Laboratory data

PrBr3 (hexagonal) | lab-measured | melting point 693 °C
Sm2S3 | lab-measured | melting point 1770 °C
Cl (solid) | lab-measured | melting point -100.5 °C
IBr (some dissociation on melting) | lab-measured | melting point 41 °C
FeO (wustite) | lab-measured | melting point 1377 °C
Rb3FeCl5 (incongruent) | lab-measured | melting point 467 °C
Fe3O4 (Fd-3m, magnetite) | lab-measured | melting point 1597 °C
Pb(Mg0.2Nb0.4Ti0.4)O3 (perovskite, approximate) | lab-measured | melting point 1284 °C
Al (fcc) | lab-measured | melting point 660 °C
Ti (commercially pure (TA2)) | lab-measured | melting point 1668 °C
Cr2O3 (hexagonal) | lab-measured | melting point 2265 °C
Th(BH4)4 (melts with decomposition) | lab-measured | melting point 204 °C